Reported measurements

- Pu (polycrystal, γ, for Pu, 463 to 583 K): diffusion prefactor D0 (experimental) 2.1e-05 cm²/s